Values from experiment

NdB6 (Pm-3m, A-type collinear antiferromagnetic order) | measured | Néel temperature 8 K
Mn3GaN0.82 (perovskite, on cooling, first-order transition) | measured | Néel temperature 416 K
Cr (bcc) | measured | Néel temperature 308 K
LaTiO3 (GdFeO3 type, canted, weak ferromagnetism) | measured | Néel temperature 150 K
UO2 | measured | Néel temperature 30.5 K
NaVSe2 (type II, approximate, first-order with structural distortion) | measured | Néel temperature 50 K
Cr0.9815Mn0.0185 | measured | Néel temperature 545 K
Tb (hcp, helical antiferromagnet to paramagnet) | measured | Néel temperature 230 K
Nd2Ir2O7 (Fd-3m, pyrochlore, with metal-insulator transition) | measured | Néel temperature 36 K
La2CuO4 (approximate value, undoped) | measured | Néel temperature 325 K
UGa | measured | Néel temperature 27 K
Dy (hexagonal sites) | measured | Néel temperature 179 K
NaGdMnWO6 (P21) | measured | Néel temperature 13 K
Fe57Mn38Ni5 | measured | Néel temperature 403 K
MnBi2Te4 (n-type, EDS Mn0.99Bi2.00Te4.01) | measured | Néel temperature 25.7 K
MnSiN2 | measured | Néel temperature 490 K
LaTiO3 (Pnma, perovskite, most stoichiometric samples) | measured | Néel temperature 146 K
LaMnO3 (A-type order) | measured | Néel temperature 140 K
Dy3Al5O12 (Ia-3d, garnet) | measured | Néel temperature 2.535 K
BiCoO3 (powder, tetragonal) | measured | Néel temperature 470 K
V2O3 (coincides with metal-insulator transition) | measured | Néel temperature 150 K
TbMn6Al6 (I4/mmm, ThMn12 type, rare-earth moments order) | measured | Néel temperature 8 K
ErMnO3 (P63cm, powder, hexagonal) | measured | Néel temperature 80 K
UCo2Ge2 (I4/mmm, LT, ThCr2Si2 type) | measured | Néel temperature 174 K
Ce (hexagonal sites) | measured | Néel temperature 13.7 K
MnO | measured | Néel temperature 117.7 K
Ce0.92Th0.08Cu2.2Si2 | measured | Néel temperature 2.4 K
Eu (spiral along cube axis) | measured | Néel temperature 90.5 K
Ca0.8La0.2MnO3 | measured | Néel temperature 165 K
NpOSe | measured | Néel temperature 11 K
NdCo2B2C (I4/mmm, LuNi2B2C type, approximate) | measured | Néel temperature 3 K
LaOFeAs (spin-density-wave order) | measured | Néel temperature 137 K